[measured] WO3 (film, indirect, thermally grown on W, aged by photoelectrolysis, approximate, photocurrent Tauc plot): optical gap = 2.5 eV
[measured] MoSe2 (film, indirect, electrodeposited polycrystalline film, optical absorption): optical gap = 1.14 eV
[measured] Cu2FeSnS4 (I-42m, film, stannite, sol-gel, sulfurized, no stabilizer, off-stoichiometric (Cu-poor), UV-Vis Tauc plot): optical gap = 1.48 eV
[measured] ZnO (film, doped with 1 at.% Al, sputtered at 150 C, optical absorption): optical gap = 3.36 eV
[measured] GaAs (direct, p-type, approximate, optical absorption extrapolation, 298 K): optical gap = 1.4 eV
[measured] Nd0.9Eu0.1CrO3 (Pnma, polycrystal, orthorhombic perovskite, direct Tauc fit, diffuse reflectance Tauc plot): optical gap = 3.2 eV
[measured] SnO2 (film, cassiterite, direct-transition plot, CVD film deposited at 400 C on quartz, optical absorption Tauc plot): optical gap = 3.95 eV
[measured] ZnO (P63mc, film, wurtzite, undoped, sputtered at 150 C, optical transmittance and reflectance): optical gap = 3.33 eV
[measured] Sb2S3 (optical absorption edge): optical gap = 1.72 eV
[measured] InSb (low-doping limit, n-type, optical absorption edge): optical gap = 0.18 eV
[measured] Ti0.95Nb0.05O2 (ceramic, approximate, apparent gap extrapolated from photocurrent response of reduced n-type pressed disc, photoelectrochemical action spectrum): optical gap = 2.7 eV
[measured] CdS (P63mc, film, wurtzite, direct, chemical bath deposited, microcrystalline, optical absorption): optical gap = 2.62 eV